Reported measurements

In the laboratory, LiSO2F (film, 1s, component of mixed surface layer on Li, LiAsF6 electrolyte, for F) shows a core-level binding energy of 688.7 eV.